Experimental results

In the laboratory, Ag0.75Au0.25 (for Au, 929 to 1183 K) shows a diffusion prefactor D0 of 0.064 cm²/s.
In the laboratory, Fe (Im-3m, α, fit to two combined data sets, for H) shows a diffusion prefactor D0 of 0.00042 cm²/s.
In the laboratory, Fe (polycrystal, γ, for V, 1393 to 1653 K) shows a diffusion prefactor D0 of 0.25 cm²/s.
In the laboratory, Cu (for Cd, 983 to 1309 K) shows a diffusion prefactor D0 of 1.2 cm²/s.
According to lab measurements, Fe (polycrystal, for Fe, 1073 to 1573 K) has a diffusion prefactor D0 of 1.4 cm²/s.
In the laboratory, Si (for B) shows a diffusion prefactor D0 of 14 cm²/s.
In the laboratory, Cu2O (oxygen pressure 0.13 atm, for O, 1293 to 1393 K) shows a diffusion prefactor D0 of 0.00054 cm²/s.
In the laboratory, Al (for Cu) shows a diffusion prefactor D0 of 0.14 cm²/s.
According to lab measurements, Fe (α (bcc), interstitial diffusion, for H) has a diffusion prefactor D0 of 0.001 cm²/s.
In the laboratory, U0.9Mo0.1 (γ, chemical interdiffusion, for Mo, 1123 to 1323 K) shows a diffusion prefactor D0 of 28 cm²/s.
According to lab measurements, Al0.507Ni0.493 (for Co, 1323 to 1623 K) has a diffusion prefactor D0 of 58 cm²/s.
In the laboratory, Au0.984Al0.016 (polycrystal, for Al, 550 to 1150 K) shows a diffusion prefactor D0 of 0.007 cm²/s.
According to lab measurements, Ti (Im-3m, polycrystal, β, high-energy term of two-exponential fit, for Ti, 1173 to 1813 K) has a diffusion prefactor D0 of 1.1 cm²/s.
According to lab measurements, Th (polycrystal, β, for Nb, 1643 to 1933 K) has a diffusion prefactor D0 of 0.5 cm²/s.
In the laboratory, CdTe (effective, at maximum Cd pressure, for Ge, 903 to 1203 K) shows a diffusion prefactor D0 of 1.28e-08 cm²/s.
According to lab measurements, Cu (fcc, divacancy term of two-exponential fit, for Cu) has a diffusion prefactor D0 of 6.4 cm²/s.